Values from experiment

By experiment, one obtains for H2O (P63/mmc, ice I (hexagonal)) a unit cell of a = 4.5 Å, c = 7.32 Å.